Measured properties

compound	monoclinic angle β (lab-measured) [°]
AuBr3 (P21/c setting)	120
Se3.3S4.7 (γ-sulphur type)	124
Rb2Ga4(HPO4)(PO4)4(H2O)0.5 (monoclinic)	92
Os(NO)(NH3)4(NO3)Cl2(H2O)0.5	97
Pr2Si2O7 (powder, type G (pseudo-orthorhombic, P21/n))	90
PbIn(AsO4)(AsO3OH)	92
(UO2)(SeO4) (α)	104
Be2PO4(OH)(H2O)4 (moraesite)	98
Pb9Sb8S21 (semseyite, monoclinic)	106
LuRh3B2 (ErIr3B2 type)	91
Co2(AsO4)Cl	91
TlInP2O7 (NaFeP2O7 (I) type)	106
La2NiMnO6 (ceramic, monoclinic double perovskite, 298 K)	90
Ge5Ho2Rh3 (Lu2Co3Si5 type)	119
Pb9Sb8S21 (semseyite)	106
Ag2In2SiSe2.94S3.06 (monoclinic)	109
Zn(HSeO3)2(H2O)4	127
CdTiO3 (perovskite, distorted perovskite, multiple cell)	91
In6Se7 (monoclinic)	109
Rb2Cd2(SO4)3 (II, 123 K)	90
Cs3BP2	110
Ni3(PO4)2 (sarcopside)	91
Fe(H2AsO4)3(H2O)5 (kaatialaite)	92
AgHgAsS3 (laffittite)	115
LaBO3 (H-LaBO3 (high-temperature, monoclinic))	108
CaAl2Si4O12(H2O)3 (laumontite (leonhardite), partially dehydrated, 12 H2O per cell)	112
BaMnF5(H2O)	111
BaMo2P4O16	124
Ca2Al2(OH)10(H2O)3 (C2AH8, AFm phase, monoclinic cell)	98
(XeF5)(AsF6)	92
UO3 (powder, β)	99
Cd2VPO7	97